| composition | vacancy migration energy [eV], experimental |
|---|---|
| KCl (for Cl) | 1.04 |
| Pd (Fm-3m, fcc, diffusion activation energy minus positron vacancy formation energy) | 0.91 |